Experimental results

Q: What Knoop hardness has been measured for BN (amorphous)?
A: 10 GPa.

Task: give the experimental result for HfSi2 (orthorhombic).
Answer: Knoop hardness 8.6 GPa